In the laboratory, W (at 500 nm, mainly polished surfaces, 298 K) shows a reflectance of 49 %.
In the laboratory, Ag (film, at 400 nm, vacuum-deposited film, 55 nm thick) shows a reflectance of 88.9 %.